Experimental results

[measured] BeF2: melting point = 544 °C
[measured] Mg3Au: melting point = 818 °C
[measured] Fe (Im-3m, δ (bcc)): melting point = 1528 °C
[measured] K3AlF6: melting point = 995 °C
[measured] OsO4 (yellow form): melting point = 41 °C
[measured] B2O3 (B2O3-II (β), monoclinic): melting point = 510 °C
[measured] Dy5S7: melting point = 1540 °C
[measured] Pr2O3 (hexagonal): melting point = 2183 °C
[measured] La2O3: melting point = 2256 °C
[measured] Au (bulk): melting point = 1063 °C
[measured] Zn: melting point = 420.67 °C
[measured] CrF2 (monoclinic distorted rutile type): melting point = 894 °C
[measured] FeSb (P63/mmc, NiAs type, approximate): melting point = 1000 °C
[measured] Re2O7: melting point = 301.5 °C
[measured] Pt: melting point = 1751 °C
[measured] Hg (solid, triple point, IPTS-68 scale): melting point = -38.841 °C